YPd2Pb has no band gap: it is a metal.

It takes approximately 2.26 eV to lift an electron across the band gap of MgY6Si2S14.